Values from experiment

## K0.45Na0.55NbO3 (ceramic, poled ceramic, eps11, clamped (constant strain), 298 K)
Experimental results
static permittivity: 205

## Ba3ZnTa2O9 (ceramic, microwave, 2-12 GHz)
Experimental results
static permittivity: 30

## SrLi0.308Nb0.461W0.231O3 (ceramic, at microwave frequency)
Experimental results
static permittivity: 30

## Bi0.425Na0.425Ba0.15Ti0.97Mn0.01Nb0.02O3 (ceramic)
Experimental results
static permittivity: 520

## RbCl0.8Br0.2 (Fm-3m, NaCl structure)
Experimental results
static permittivity: 5.1

## C (Fd-3m, diamond, type I, at 1 kHz, 300 K)
Experimental results
static permittivity: 5.9

## CsH3(SeO3)2 (component 22, at 0.1 MHz, 273 K)
Experimental results
static permittivity: 63

## BaTiO3 (unclamped, along c, 298 K)
Experimental results
static permittivity: 120

## Al1.52Y0.48O3 (film, at 10 kHz, solution-processed, annealed at 400 C, 298 K)
Experimental results
static permittivity: 12

## Si3N4 (amorphous, film, approximate average)
Experimental results
static permittivity: 7

## SrLa4Ti5O17 (ceramic, at microwave frequency, sintered at 1500 C, not corrected for porosity)
Experimental results
static permittivity: 61

## CaMg(CO3)2 (dolomite, at radio frequencies, along c)
Experimental results
static permittivity: 6.1

## SrZr0.965Ti0.035O3 (ceramic, at 1.6 kHz, 293 K)
Experimental results
static permittivity: 35

## CdS (constant stress, at 10 kHz, along c, 298 K)
Experimental results
static permittivity: 10

## Ca0.3Li0.35Sm0.35TiO3 (ceramic, perovskite, at 2 GHz)
Experimental results
static permittivity: 114

## BaTiO3 (at 1 kHz, approximate)
Experimental results
static permittivity: 1200

## ZrO2
Experimental results
static permittivity: 23

## BaBi2Ta2O9 (film, orthorhombic layered perovskite, solution-deposited on Pt, no excess Bi, annealed at 750 C)
Experimental results
static permittivity: 130

## BeO (ceramic, 99.5% beryllia, at 1 GHz)
Experimental results
static permittivity: 6.8

## Bi10Ti5Nb2O30 (film, 2-1 natural superlattice of Bi3TiNbO9 and Bi4Ti3O12, at 1 MHz, film on Pt-coated Si)
Experimental results
static permittivity: 350

## Y2BaCu0.75Zn0.25O5 (ceramic, microwave frequency)
Experimental results
static permittivity: 14

## BeO (ceramic, substrate ceramic)
Experimental results
static permittivity: 6.9

## K0.5Na0.5NbO3 (film, at 10 kHz, zero dc field, polycrystalline sol-gel film on SrTiO3/Pt, compressive stress, 298 K)
Experimental results
static permittivity: 184

## Al2O3 (ceramic, at 60 Hz)
Experimental results
static permittivity: 9.6

## Sm2BaCuO5 (Pnma, ceramic, microwave frequency)
Experimental results
static permittivity: 16

## S (orthorhombic, static, along b)
Experimental results
static permittivity: 4

## K0.475Na0.475Li0.05NbO3 ((001) plate, along [001], 298 K)
Experimental results
static permittivity: 185

## LiNbO3 (clamped, high frequency, along c)
Experimental results
static permittivity: 28

## BaTi0.95Zr0.05O3 (ceramic, poled ceramic, along poling axis (eps33))
Experimental results
static permittivity: 1400

## TeO2 (paratellurite, unclamped (constant stress), in the basal plane)
Experimental results
static permittivity: 23

## BaTe4O9 (ceramic, monoclinic, microwave frequency)
Experimental results
static permittivity: 18

## Mg4Nb1.5Ta0.5O9 (ceramic, at microwave frequency)
Experimental results
static permittivity: 12